Measured properties

- AlPO4 (P3121, at 1058 nm, berlinite, d11 (printed as d111)): second-harmonic coefficient (experimental) -0.41 pm/V
- LiNbO3 (at 1060 nm, d15): second-harmonic coefficient (experimental) -5.5 pm/V